Experimental results

As measured, Mn is found to have a melting point of 1510 K.
CuInSe2 was studied experimentally, and its melting point equals 1260 K.
As measured, Al70.5Pd21Re8.5 (icosahedral quasicrystal) is found to have a melting point of 1300 K.
As measured, Pb is found to have a melting point of 600 K.
As measured, Pb3SO6 is found to have a melting point of 1220 K.
As measured, Cs is found to have a melting point of 301 K.
As measured, AlSb is found to have a melting point of 1330 K.
As measured, EuB6 (complex melting behaviour) is found to have a melting point of 2930 K.
As measured, Na2S (Fm-3m, antifluorite) is found to have a melting point of 1440 K.
Ne (ccp) was studied experimentally, and its melting point equals 24 K.
As measured, K3AlF6 is found to have a melting point of 1260 K.
As measured, Be3N2 is found to have a melting point of 2470 K.
As measured, NaBF4 (monoclinic) is found to have a melting point of 679 K.
Se was studied experimentally, and its melting point equals 491 K.
Tl was studied experimentally, and its melting point equals 580 K.
Al2O3 (in argon at 760 mmHg, tungsten container, 0.0224% impurities) was studied experimentally, and its melting point equals 2320 K.
Pd5B2 (C2/c, Mn5C2 type, congruent) was studied experimentally, and its melting point equals 1390 K.
Pb2P2S6 (P21/c, monoclinic) was studied experimentally, and its melting point equals 1200 K.
As measured, CaRbP3O9 is found to have a melting point of 1180 K.
As measured, BeBr2 (orthorhombic) is found to have a melting point of 781 K.
As measured, As2O3 (claudetite) is found to have a melting point of 582 K.
NbNi3 was studied experimentally, and its melting point equals 1680 K.
CdGeP2 (I-42d, chalcopyrite) was studied experimentally, and its melting point equals 1070 K.
PuO2 was studied experimentally, and its melting point equals 3010 K.
Cu2Cd3 was studied experimentally, and its melting point equals 835 K.
As measured, GaP is found to have a melting point of 1750 K.
As measured, Na2CO3 (solid-liquid boundary of heat capacity table) is found to have a melting point of 1120 K.
Ho was studied experimentally, and its melting point equals 1740 K.
Ne (solid) was studied experimentally, and its melting point equals 25 K.
PuSe was studied experimentally, and its melting point equals 2350 K.
USi2 was studied experimentally, and its melting point equals 1970 K.
U0.8Pu0.2O2 (Fm-3m, CaF2 type) was studied experimentally, and its melting point equals 3020 K.